Researchers measured Ba(PO3)2 (γ) and found that its monoclinic angle β is 94.77 °.